Reported measurements

Task: give the experimental result for InAs (for Au, 900 to 1200 K).
Answer: diffusion prefactor D0 0.0058 cm²/s

Q: What diffusion prefactor D0 has been measured for Si (for S, 1248 to 1473 K)?
A: 0.00595 cm²/s.

Task: give the experimental result for Al (for Al).
Answer: diffusion prefactor D0 0.035 cm²/s

Q: What diffusion prefactor D0 has been measured for TbPO4 (I41/amd, zircon structure, 3He, synthetic, for He)?
A: 400000 cm²/s.

Task: give the experimental result for Mg2SiO4 (for O, 1745 to 2007 K).
Answer: diffusion prefactor D0 0.0285 cm²/s

Q: What diffusion prefactor D0 has been measured for Be0.33Cu0.67 (β, intrinsic diffusion, approximate composition, for Be)?
A: 0.035 cm²/s.

Q: What diffusion prefactor D0 has been measured for Fe0.99Sb0.01 (chemical diffusion, for Sb, 973 to 1223 K)?
A: 0.064 cm²/s.

Q: What diffusion prefactor D0 has been measured for Al0.9294Zn0.0706 (polycrystal, for Zn, 585 to 782 K)?
A: 0.17 cm²/s.

Task: give the experimental result for Zr (polycrystal, for Fe, 1218 to 1518 K).
Answer: diffusion prefactor D0 0.00447 cm²/s

Task: give the experimental result for Co0.699Ni0.301 (for Ni, 1045 to 1172 K).
Answer: diffusion prefactor D0 2.01 cm²/s

Q: What diffusion prefactor D0 has been measured for Ag0.564Mg0.436 (polycrystal, for Ag, 773 to 973 K)?
A: 0.15 cm²/s.

Q: What diffusion prefactor D0 has been measured for Pt (polycrystal, for Cu, 1371 to 1648 K)?
A: 0.074 cm²/s.